Laboratory data

According to lab measurements, LiAl (Fd-3m, B32) has a melting point of 718 °C.
In the laboratory, CaWO4 shows a melting point of 1535 °C.
In the laboratory, CsI (cubic) shows a melting point of 621 °C.
According to lab measurements, GeHCl3 has a melting point of -71.1 °C.
According to lab measurements, MoSi2 (β, congruent) has a melting point of 2020 °C.
In the laboratory, Mg(NO3)2(H2O)4 shows a melting point of 47 °C.
In the laboratory, AmF3 shows a melting point of 1395 °C.
According to lab measurements, BaI2 has a melting point of 710 °C.